Laboratory data

In the laboratory, FeSO4OH(H2O)5 (fibroferrite) shows a unit cell of a = 24.12 Å, c = 7.63 Å.
In the laboratory, Co3(PO4)2 (sarcopside) shows a unit cell of a = 10.334 Å, b = 4.75 Å, c = 5.92 Å.
In the laboratory, W5Ge3 (I4/mcm, powder, Cr5B3 type, quenched from 77 kbar synthesis) shows a unit cell of a = 6.25 Å, c = 11.72 Å.
According to lab measurements, CaLiAl2(AlBeSi2)O10(OH)2 (bityite-2M1, natural specimen) has a unit cell of a = 5.015 Å, b = 8.682 Å, c = 19.024 Å.
According to lab measurements, GaN (F-43m, zincblende, grown from Na-Ga melt) has a unit cell of a = 4.502 Å.
According to lab measurements, KTaO3 (E2_1 (perovskite type), listed as cubic) has a unit cell of a = 3.99 Å.
According to lab measurements, K3Tc2Cl8(H2O)2 (P3121) has a unit cell of a = 12.838 Å, c = 8.197 Å.
In the laboratory, TiS2 (powder, composition Ti1.002S2, trigonal cell) shows a unit cell of a = 3.407 Å, c = 5.695 Å.
In the laboratory, ZnSiAs2 (I-42d, chalcopyrite, 298 K) shows a unit cell of c = 10.866 Å.
According to lab measurements, Cu3Al4(PO4)3(OH)9(H2O)4 (zapatalite) has a unit cell of a = 15.22 Å, c = 11.52 Å.
According to lab measurements, Ca2SiO3(OH)F(H2O) (bultfonteinite, triclinic cell) has a unit cell of a = 10.992 Å, b = 8.185 Å, c = 5.671 Å.
In the laboratory, Ge4S6I4 (trigonal) shows a unit cell of a = 10.64 Å, c = 9.461 Å.
According to lab measurements, UPd2Si2 (I4/mmm, ThCr2Si2 type) has a unit cell of a = 4.097 Å, c = 10.046 Å.
In the laboratory, CrO2 (tetragonal) shows a unit cell of a = 4.423 Å, c = 2.917 Å.
According to lab measurements, In0.3Cu0.7Ba2LaCu2O6.79 (P4/mmm, powder) has a unit cell of a = 3.91 Å, c = 11.81 Å.
In the laboratory, Na2Mn2Fe(PO4)3 (alluaudite type) shows a unit cell of a = 12.049 Å, b = 12.624 Å, c = 6.507 Å.
In the laboratory, PbSO4 (anglesite, formed by heating natural sphalerite in air, 948 K) shows a unit cell of a = 8.648 Å, b = 5.448 Å, c = 7.032 Å.
In the laboratory, Fe2VSi (tetragonal, 10 K) shows a unit cell of a = 5.688 Å, c = 5.623 Å.
In the laboratory, In2Se3 (R-3m, α (rhombohedral, R)) shows a unit cell of a = 4.025 Å, c = 28.762 Å.
In the laboratory, Nd2Ti2O7 shows a unit cell of a = 7.68 Å, b = 5.46 Å, c = 12.99 Å.
In the laboratory, (SnSe)1.15(V1.38Se2)5 (film, SnSe sublattice of misfit layer compound) shows a unit cell of a = 5.908 Å.
According to lab measurements, Sr8Ag5Si9 (distorted AlB2 type) has a unit cell of a = 8.48 Å, b = 14.69 Å, c = 18.4 Å.
In the laboratory, KGa(BP2O7(OH)3) (monoclinic) shows a unit cell of a = 10.863 Å, b = 8.162 Å, c = 9.305 Å.
According to lab measurements, Fe3(AsO4)2(OH)3(H2O)5 (P-43m, pharmacosiderite) has a unit cell of a = 7.96 Å.